Measured properties

Experiment gives FeTe (P63/mmc, NiAs type, for Fe-Fe) a bond length of 2.8 Å.
Experiments find that NbSe3 (shortest of three chain types, for Se-Se) has a bond length of 2.4 Å.
Experiment gives ZnTe (for Zn-Te) a bond length of 2.6 Å.
Experiment gives Yb2Fe3O7 (P63/mmc, Fe(2) site, double T layer, in-plane O(3), for Fe-O) a bond length of 2 Å.
Experiment gives NaCa2Al4(CO3)4(OH)8Cl (P4/nmm, tunisite, shortest of three Ca-O distances, for Ca-O) a bond length of 2.3 Å.
Experiment gives Fe90Zr10 (amorphous, for Fe-Zr, 298 K) a bond length of 2.8 Å.
Experiment gives DyBa2Cu3O7 (Pmmm, orthorhombic, rare earth to O(3) bond, for Dy-O) a bond length of 2.4 Å.
Experiment gives As2O3 (monoclinic (claudetite), for As-O) a bond length of 1.8 Å.
Experiment gives Au (solid, listed as at melting point, for Au-Au) a bond length of 2.9 Å.
Experiment gives Zn (for Zn-Zn, 298 K) a bond length of 2.7 Å.
Experiments find that NH4I3 (Pnma, orthorhombic, longer bond of asymmetric triiodide ion, for I-I) has a bond length of 3.1 Å.
Experiment gives Cs2Hg3Se4 (Ibam, high-pressure phase, Ibam, tetrahedral Hg1 site, for Hg-Se) a bond length of 2.7 Å.
Experiment gives SrCrF4 (I-4c2, for Cr-F) a bond length of 2 Å.
Experiment gives Nd0.8Sr0.2Mn0.8Co0.2O3 (Pnma, powder, orthorhombic perovskite, mixed Mn/Co site to O2, mean, freeze-dried sample, for Mn-O) a bond length of 2 Å.
Experiment gives XeO3 (solid, short bonds, for Xe-O) a bond length of 1.8 Å.
Experiments find that H2O (ice, hydrogen-bonded O-O distance, for O-O) has a bond length of 2.8 Å.
Experiments find that Yb (Im-3m, β, bcc (A2), for Yb-Yb, 1047 K) has a bond length of 3.8 Å.
Experiment gives NaLi2BO3 (P21/c, middle of three B-O distances, for B-O) a bond length of 1.4 Å.
Experiment gives GaP (F-43m, zincblende, from lattice constant, for Ga-P, 298 K) a bond length of 2.4 Å.
Experiments find that FeF2 (shorter Fe-F distance of compressed octahedron, for Fe-F) has a bond length of 2 Å.
Experiments find that Cs3Mo2Cl8H (metal-metal bond in Mo2Cl8H ion, for Mo-Mo) has a bond length of 2.4 Å.
Experiment gives Bi (rhombohedral, shorter of two distances, listed as at melting point, for Bi-Bi) a bond length of 3.1 Å.
Experiments find that LaOBr (P4/nmm, PbFCl type, for La-O) has a bond length of 2.4 Å.
Experiment gives PbS (Fm-3m, NaCl type, for Pb-S) a bond length of 3 Å.
Experiments find that S (normal single bond, various forms of elemental sulfur, for S-S) has a bond length of 2.1 Å.
Experiments find that TlSr1.3Nd0.7CaCu2O7 (apical, for Tl-O) has a bond length of 2 Å.
Experiment gives NiF2 (P42/mnm, rutile, two shorter bonds of distorted octahedron, for Ni-F) a bond length of 2 Å.
Experiments find that Li6BeF4ZrF8 (average Zr-F, eight-coordinate Zr, for Zr-F) has a bond length of 2.1 Å.
Experiment gives SrIrO3 (Pnma, perovskite, average in IrO6 octahedron, for Ir-O, 298 K) a bond length of 2 Å.
Experiment gives Na2SeO4 (Fddd, for Se-O) a bond length of 1.7 Å.
Experiments find that Li2(HSO4)2(H2SO4) (mean, unprotonated O, H2SO4 tetrahedra, for S-O) has a bond length of 1.4 Å.
Experiment gives CaCO3 (R-3c, calcite, uncorrected for thermal motion, for C-O, 300 K) a bond length of 1.3 Å.